V3Si (residual resistivity ratio 39) | measured | superconducting temperature 17 K
Ti55Nb30Si12B3 (amorphous) | measured | superconducting temperature 5 K
Ba8Si46 | measured | superconducting temperature 8.1 K
Al (polycrystal, transition midpoint, EPT-76 scale) | measured | superconducting temperature 1.2 K
Nb3Sn (polycrystal, A15, midpoint, doped with 2 at.% Ti) | measured | superconducting temperature 16 K
Co0.5Mn0.5U6 | measured | superconducting temperature 2.5 K
In3Lu (Pm-3m, AuCu3 type) | measured | superconducting temperature 0.2 K
BaBi0.2Pb0.8O3 (perovskite) | measured | superconducting temperature 4.5 K
Y0.18La0.24Nd0.14Sm0.14Eu0.15Gd0.15Ba2Cu3O7 (polycrystal, oxygen content 7-δ, nominal composition) | measured | superconducting temperature 93 K
Cr0.72Ir0.28 | measured | superconducting temperature 0.83 K
Nb0.9617O0.0383 (3.83 at.% O in solid solution in Nb) | measured | superconducting temperature 5.8 K
Tl0.8Bi0.2Sr2CuO5 (P4/mmm, ceramic, tetragonal, onset, annealed in air at 400 C for 1 h, oxygen content 5±δ) | measured | superconducting temperature 45 K